Laboratory data

Experiments find that Pt (Fm-3m, fcc (A1), 273 K) has a thermal conductivity of 0.71 W/(cm K).